Measured properties

| formula | unit cell, measured |
|---|---|
| PbBi2S4 (galenobismutite) | a = 11.67 Å, b = 14.53 Å, c = 4.09 Å |
| CsInSn2Se6 (trigonal) | a = 10.65 Å, c = 9.69 Å |
| ReO3 (Pm-3m, D0_9) | a = 3.8 Å |
| BaFe1.85Cr0.15As2 (I4/mmm, powder, ThCr2Si2 type, at about 0.1 GPa, 298 K) | a = 3.96 Å, c = 13.17 Å |